As measured, Co (2p3/2, for Co) is found to have a core-level binding energy of 779 eV. As measured, Mo0.95Re0.05S2 (2p3/2, S connected to a Re atom, for S) is found to have a core-level binding energy of 162 eV. As measured, In (4d3/2, for In) is found to have a core-level binding energy of 17.4 eV. CuS (2p1/2,3/2 unresolved, for S) was studied experimentally, and its core-level binding energy equals 162.1 eV. As measured, Cu2O (film, 2p3/2, layer on TiO2 nanorods annealed at 200 C, for Cu) is found to have a core-level binding energy of 932.4 eV. As measured, H2O (film, ice, 1s, solid water multilayer on Au(111), for O) is found to have a core-level binding energy of 534.3 eV. As measured, PdCl2 (3d5/2, for Pd) is found to have a core-level binding energy of 338.1 eV. Zr(OH)4 (Zr 3d5/2, for Zr) was studied experimentally, and its core-level binding energy equals 182.8 eV. As measured, Cu (3p3/2, relative to Fermi level, for Cu) is found to have a core-level binding energy of 75.1 eV. As measured, Ag (film, 3d5/2, bulk component, thin film on Pd, mean over anneals, for Ag) is found to have a core-level binding energy of 368.33 eV. CaCO3 (powder, calcite, 1s, iron-stained marble, C 1s at 285.0 eV, for O) was studied experimentally, and its core-level binding energy equals 532.1 eV. As measured, Fe2O3 (film, α, 1s, lattice oxygen, nanorod film lightly doped with Sn and Zr, for O) is found to have a core-level binding energy of 529.9 eV. As measured, Al2O3 (film, 2p, surface oxide on Al metal, for Al) is found to have a core-level binding energy of 74.8 eV. Cu (3p3/2, for Cu) was studied experimentally, and its core-level binding energy equals 74.9 eV. PbSe (4f, species in wear transfer film, C 1s at 284.8 eV, for Pb) was studied experimentally, and its core-level binding energy equals 137.4 eV. LiNi0.33Co0.33Mn0.33O2 (R-3m, powder, α-NaFeO2 type, 2p3/2, for Co) was studied experimentally, and its core-level binding energy equals 780.2 eV.